Laboratory data

Tm (P63/mmc, hcp, for Tm-Tm) by measurement -> bond length 3.46 Å
CaFe12(OH)12(H2O)4(PO4)8 (C2/c, dufrenite, shortest, P(2)-O(4), for P-O) by measurement -> bond length 1.51 Å
BaPt(CN)4Br2(H2O)4.5 (P4/mnc, for Pt-C) by measurement -> bond length 2.003 Å
SiO2 (typical of tetrahedral silica polymorphs, not stishovite, for Si-O) by measurement -> bond length 1.61 Å
CrBr2 (four short bonds of 4+2 coordination, for Cr-Br) by measurement -> bond length 2.54 Å
ReO2 (monoclinic, deformed rutile, for Re-O) by measurement -> bond length 1.99 Å
Mg2P2O7 (P21/c, α, mean over six-coordinated metal site, for Mg-O, 298 K) by measurement -> bond length 2.1 Å
AgBr (Fm-3m, NaCl type, for Ag-Br) by measurement -> bond length 2.89 Å
Se (within helical chains, for Se-Se) by measurement -> bond length 2.37 Å
NdCo4B4 (P42/n, NdCo4B4 type, for Nd-Nd) by measurement -> bond length 3.822 Å
Nb3Ge (amorphous, for Nb-Ge) by measurement -> bond length 2.64 Å
Te4O9 (Te(IV) site, longest of four bonds, for Te-O) by measurement -> bond length 2.144 Å